Reported measurements

- GaAs0.55P0.45 (at direct-indirect crossover composition): band gap (measured) 1.99 eV
- CuInSe2 (I-42d, chalcopyrite, direct, 77 K): band gap (measured) 1.04 eV
- CuInSe2 (film, Cu-poor, Cu:In:Se 22.36:24.66:52.98): band gap (measured) 0.97 eV
- SnO2 (before swift heavy ion irradiation): band gap (measured) 3.5 eV
- SiC (P63mc, 4H, 298 K): band gap (measured) 3.2 eV
- In2Te3 (sphalerite, high-temperature form, 298 K): band gap (measured) 1.04 eV
- Al2O3 (sapphire, parallel): band gap (measured) 8.0 eV
- InAs (F-43m, zincblende, 298 K): band gap (measured) 0.36 eV
- CeO2: band gap (measured) 3.4 eV
- LiZnP (direct): band gap (measured) 2.04 eV
- SbSI (ferroelectric, indirect, light polarised parallel to c, indirect absorption edge analysis, along c, 233 K): band gap (measured) 1.97 eV
- SiO2 (amorphous, approximate value, 300 K): band gap (measured) 9.0 eV